Laboratory data

composition, source, monoclinic angle β [°]
La3Cu2VO9 (monoclinic supercell), measured, 106
AlPO4(H2O)2 (metavariscite), measured, 90
LiGaAs2O7 (monoclinic), measured, 104
CoSiO3 (clinopyroxene), measured, 108
Hg3AsSbS3 (tvalchrelidzeite), measured, 92
KYb(WO4)2 (monoclinic), measured, 131
SmP5O14 (monoclinic I), measured, 90
"Ca2Mn2Si4O11(OH)4(H2O)2 (ruizite, A2 setting)", measured, 91
Cs2SnP2Se6 (monoclinic), measured, 98
Ce(CrO4)2(H2O)2, measured, 93
Cu2Pb7(SO4)4(SiO4)2(OH)2 (wherryite), measured, 91
Ca2Fe3O2(PO4)3(H2O)3 (mitridatite), measured, 96
"CaHPO4(H2O)2 (powder, brushite)", measured, 116
DyK(PO3)4 (type III), measured, 91
TlHoTe2 (monoclinic), measured, 110
K2FeF5(H2O) (298 K), measured, 96
"CaZrSi2O7 (gittinsite, natural, Mongolia)", measured, 101
TcOF4 (monoclinic), measured, 114
Cs2In2Sb3 (monoclinic), measured, 91
"Cr5Te6 (powder, I2/m setting, 4.2 K)", measured, 91
Rb2NaAl3F12, measured, 125
(NH4)6Mo7O24(H2O)4 (monoclinic), measured, 116
Hg3S2ZrCl6 (monoclinic), measured, 92
Hg3Se2HfCl6 (monoclinic), measured, 92
Ca4Al8Si8O32(H2O)16 (gismondine), measured, 92
CaCO3(H2O)6 (153 K), measured, 110
Rb(VO)Al(PO4)2(H2O), measured, 106
"NaAl(PO4)F (lacroixite, monoclinic)", measured, 115
Te3Cl2 (P21/c setting), measured, 118
GdTaO4 (M (monoclinic)), measured, 96
FeAsS (arsenopyrite), measured, 112
BaPt(CN)4(H2O)4, measured, 108